[experimental] Pd (cubic, 0 K): transverse speed of sound = 2.005 km/s